Q: What unit cell has been measured for TaFe2 (P63/mmc, MgZn2 type (C14))?
A: a = 4.8 Å, c = 7.84 Å.

Task: give the experimental result for Nd (P63/mmc, hcp).
Answer: unit cell a = 3.66 Å

Task: give the experimental result for La2O3 (Ia-3, C-type (cubic Mn2O3 type)).
Answer: unit cell a = 11.4 Å

Q: What unit cell has been measured for Ba2ZnS3 (orthorhombic)?
A: a = 12.05 Å.

Q: What unit cell has been measured for Li(Ni0.333Co0.333Mn0.333)O2 (powder, cathode from discharged cell, before storage)?
A: a = 2.86 Å, c = 14.27 Å.

Task: give the experimental result for AgCl (Fm-3m, sodium chloride structure, 298 K).
Answer: unit cell a = 5.54 Å

Task: give the experimental result for Pd3Sb5 (film, hexagonal, approximate composition).
Answer: unit cell a = 7.59 Å, c = 13.86 Å

Q: What unit cell has been measured for KAl3Si3O10(OH)2 (muscovite 2M1)?
A: a = 5.19 Å, b = 8.99 Å, c = 20.1 Å.

Task: give the experimental result for CeB6.
Answer: unit cell a = 4.14 Å

Q: What unit cell has been measured for SrH2 (powder, cotunnite, 298 K)?
A: a = 6.38 Å, b = 3.87 Å, c = 7.32 Å.

Q: What unit cell has been measured for ZnAs2 (monoclinic)?
A: b = 7.69 Å.

Task: give the experimental result for Cu0.64In0.36 (P63/mmc, η, NiAs type).
Answer: unit cell a = 4.29 Å, c = 5.26 Å

Task: give the experimental result for MnDy2S4 (MnY2S4 type).
Answer: unit cell a = 12.61 Å, b = 12.72 Å, c = 3.77 Å

Task: give the experimental result for V2C (hexagonal close-packed).
Answer: unit cell a = 2.9 Å, c = 4.58 Å

Task: give the experimental result for BaCo0.6Zn0.6Ti1.2Fe9.6O19 (P63/mmc, polycrystal, M-type hexaferrite (magnetoplumbite)).
Answer: unit cell a = 5.88 Å, c = 23.29 Å

Q: What unit cell has been measured for Na3AsS3 (P213)?
A: a = 8.57 Å.

Task: give the experimental result for Pr8Re12.62B12 (R-3m).
Answer: unit cell a = 10.66 Å, c = 14.83 Å

Q: What unit cell has been measured for K3(VO)(HV2O3)(PO4)2(HPO4)?
A: a = 6.97 Å, b = 13.56 Å, c = 14.13 Å.

Q: What unit cell has been measured for PuSi (orthorhombic)?
A: a = 7.94 Å, b = 3.85 Å, c = 5.73 Å.

Task: give the experimental result for GdInAu (P-62m, powder, Fe2P type).
Answer: unit cell c = 3.99 Å

Q: What unit cell has been measured for ZnCuAs (C1)?
A: a = 5.87 Å.

Q: What unit cell has been measured for Ge (cubic)?
A: a = 5.66 Å.

Q: What unit cell has been measured for Fe3S4 (R-3m, smythite)?
A: a = 3.47 Å, c = 34.5 Å.

Q: What unit cell has been measured for BaAl2Si2O8 (low-hexagonal (pseudo-hexagonal, orthorhombic cell), 298 K)?
A: a = 5.29 Å, b = 9.17 Å.

Task: give the experimental result for Al2Si2O5(OH)4 (dickite).
Answer: unit cell a = 5.14 Å, b = 8.92 Å, c = 14.39 Å

Task: give the experimental result for Al (polycrystal, cold-drawn wire, perpendicular to wire axis, 298 K).
Answer: unit cell a = 4.05 Å

Task: give the experimental result for YBO3 (H-YBO3 (high-temperature, vaterite-type)).
Answer: unit cell a = 12.21 Å, b = 7.07 Å, c = 9.34 Å

Q: What unit cell has been measured for Ni20Fe3B6 (Fm-3m, Cr23C6 type (tau), metastable)?
A: a = 10.5 Å.

Task: give the experimental result for Tb2Hf2O7 (Fd-3m, pyrochlore).
Answer: unit cell a = 10.45 Å

Q: What unit cell has been measured for Th0.925Tm0.075O1.9625 (Fm-3m, fluorite, 1093 K)?
A: a = 5.63 Å.

Q: What unit cell has been measured for KLaF4?
A: a = 6.54 Å, c = 3.8 Å.

Task: give the experimental result for Gd3CrS6 (orthorhombic).
Answer: unit cell a = 13.26 Å, b = 16.46 Å, c = 3.9 Å